composition & method & melting point [°C] \\
\hline
S (S8) & experiment & 112.8 \\
CdF2 (Fm-3m, fluorite) & experiment & 1100 \\
ZnSe & experiment & 1500 \\
Cs3SmCl6 (β) & experiment & 886 \\
ZnO (ceramic, hexagonal, approximate value) & experiment & 1975 \\
KAlSi3O8 (orthoclase, incongruent) & experiment & 1170 \\
La3Se4 (cubic) & experiment & 1847 \\
UO2 (fcc) & experiment & 2847 \\
InAs (cubic) & experiment & 942 \\
P (molecular allotrope) & experiment & 44.1 \\
Ni2P (hexagonal) & experiment & 1112 \\
FeCl3 & experiment & 306 \\
UO2(NO3)2(H2O)6 & experiment & 60.2 \\
TmBr3 & experiment & 954 \\
MoO3 & experiment & 800 \\
LaB6 & experiment & 2770 \\
PrNi (Cmcm, CrB type) & experiment & 730 \\
MgO & experiment & 2852 \\
K3ScBr6 & experiment & 697 \\
Al6Si2O13 (mullite) & experiment & 1871 \\
AlCl3 (hexagonal, sublimes at 180 C) & experiment & 192.6 \\
Mo2C & experiment & 2517 \\
CrCl3(H2O)6 (green isomer, [CrCl2(H2O)4]Cl·2H2O) & experiment & 83 \\
ZnDy2S4 (orthorhombic, congruent) & experiment & 1530 \\
Nd & experiment & 1012 \\
Bi2O3 & experiment & 830 \\
NaY9Si6O26 & experiment & 1850 \\
AgSbTe2 (Fm-3m, rock-salt) & experiment & 555 \\
H2O2 (solid) & experiment & -0.89 \\
CoAl & experiment & 1628 \\
CdGd2S4 (I-43d, Th3P4 type, another study gives 1870 C) & experiment & 1620 \\
Xe (solid) & experiment & -112.5 \\